Q: What elastic constant C44 has been measured for Ga2O3 (β, 298 K)?
A: 49 GPa.

Q: What elastic constant C44 has been measured for Nb0.661Mo0.339 (Im-3m, bcc, 300 K)?
A: 36 GPa.

Q: What elastic constant C44 has been measured for TmSe0.32Te0.68?
A: 22 GPa.

Q: What elastic constant C44 has been measured for Ir (294 K)?
A: 270 GPa.

Q: What elastic constant C44 has been measured for CaWO4 (tetragonal, 298 K)?
A: 34 GPa.

Task: give the experimental result for KH2AsO4.
Answer: elastic constant C44 11 GPa

Task: give the experimental result for Mg0.8Fe0.2SiO3 (orthorhombic (bronzite)).
Answer: elastic constant C44 82 GPa

Q: What elastic constant C44 has been measured for MgO?
A: 160 GPa.

Task: give the experimental result for Mg2Si (adiabatic, 298 K).
Answer: elastic constant C44 46 GPa

Task: give the experimental result for Ag0.9683Sn0.0317.
Answer: elastic constant C44 46 GPa

Task: give the experimental result for LiF (Fm-3m, rocksalt, low-temperature limit).
Answer: elastic constant C44 65 GPa

Task: give the experimental result for C (Fd-3m, diamond).
Answer: elastic constant C44 575 GPa